Researchers measured U (atomization enthalpy at 298 K, not 0 K, 298 K) and found that its cohesive energy is 533 kJ/mol. Researchers measured Ar (solid, sublimation enthalpy at 0 K, 0 K) and found that its cohesive energy is 7.812 kJ/mol. Researchers measured Re (enthalpy of atomization) and found that its cohesive energy is 791 kJ/mol. When Ca (sublimation enthalpy at 298 K, 298 K) is measured, the cohesive energy is 192 kJ/mol.